{"formula": "FeS (P63/mmc, NiAs type (1C), fitted in high-temperature 1C phase, crystal composition near Fe0.996S)", "source": "measured", "Curie-Weiss temperature [K]": -1160}
{"formula": "YbFe4Sb12 (Im-3, filled skutterudite)", "source": "measured", "Curie-Weiss temperature [K]": 40}
{"formula": "NdTiO3", "source": "measured", "Curie-Weiss temperature [K]": -35}
{"formula": "V2O3 (metallic state, below 400 K, Curie-Weiss fit with constant term, along c)", "source": "measured", "Curie-Weiss temperature [K]": -660}
{"formula": "YbAl3", "source": "measured", "Curie-Weiss temperature [K]": -300}
{"formula": "CePtAl2 (Cmcm, polycrystal, MgCuAl2 type)", "source": "measured", "Curie-Weiss temperature [K]": -20.6}
{"formula": "GdCr6Al6 (I4/mmm, ThMn12 type)", "source": "measured", "Curie-Weiss temperature [K]": 158}
{"formula": "NdAlO3 (powder, Curie-Weiss fit, 325 to 550 K)", "source": "measured", "Curie-Weiss temperature [K]": -132}